{"formula": "Mg (hexagonal, 298 K)", "source": "experimental", "elastic constant C33 [GPa]": 62}
{"formula": "BaSO4 (barite, 298 K)", "source": "experimental", "elastic constant C33 [GPa]": 107}
{"formula": "BeO (P63mc, wurtzite, adiabatic, 298 K)", "source": "experimental", "elastic constant C33 [GPa]": 492}
{"formula": "Mg0.9865In0.0135 (P63/mmc, hcp, adiabatic, 298 K)", "source": "experimental", "elastic constant C33 [GPa]": 61}
{"formula": "CoSO4(H2O)7 (monoclinic, unique axis along z)", "source": "experimental", "elastic constant C33 [GPa]": 38}
{"formula": "Zn (298 K)", "source": "experimental", "elastic constant C33 [GPa]": 61}
{"formula": "(Pb0.94Sr0.06)(Ti0.47Zr0.53)O3 (ceramic, poled ceramic, constant field)", "source": "experimental", "elastic constant C33 [GPa]": 115}
{"formula": "BN (hexagonal)", "source": "experimental", "elastic constant C33 [GPa]": 32}
{"formula": "Be", "source": "experimental", "elastic constant C33 [GPa]": 336}
{"formula": "HoNi2B2C (I4/mmm, 77 K)", "source": "experimental", "elastic constant C33 [GPa]": 283}
{"formula": "FeCl3C6.87 (stage 1 graphite intercalation compound, HOPG-based, c-axis oriented)", "source": "experimental", "elastic constant C33 [GPa]": 16}
{"formula": "YNi2B2C (300 K)", "source": "experimental", "elastic constant C33 [GPa]": 261}
{"formula": "KMg3(AlSi3O10)(OH)2 (phlogopite)", "source": "experimental", "elastic constant C33 [GPa]": 50}
{"formula": "Y", "source": "experimental", "elastic constant C33 [GPa]": 77}
{"formula": "Bi (adiabatic, 301 K)", "source": "experimental", "elastic constant C33 [GPa]": 38}
{"formula": "PbTiO3", "source": "experimental", "elastic constant C33 [GPa]": 60}
{"formula": "CaCO3 (R-3c, calcite)", "source": "experimental", "elastic constant C33 [GPa]": 85}
{"formula": "C4KHg (graphite intercalation compound)", "source": "experimental", "elastic constant C33 [GPa]": 23}
{"formula": "Ag0.3Zn0.7 (P63/mmc, hcp)", "source": "experimental", "elastic constant C33 [GPa]": 158}
{"formula": "Tb (P63/mmc, α, close-packed hexagonal, 300 K)", "source": "experimental", "elastic constant C33 [GPa]": 74}
{"formula": "ZrB2 (P6/mmm, hexagonal)", "source": "experimental", "elastic constant C33 [GPa]": 436}
{"formula": "CaCO3 (R-3c, calcite, 298 K)", "source": "experimental", "elastic constant C33 [GPa]": 86}
{"formula": "NH4H2AsO4 (293 K)", "source": "experimental", "elastic constant C33 [GPa]": 30}
{"formula": "Hf (hexagonal, adiabatic, 298 K)", "source": "experimental", "elastic constant C33 [GPa]": 197}